Experimental results

Fe (α, electron irradiated, for Fe) | lab-measured | Frenkel pair formation energy 6.3 eV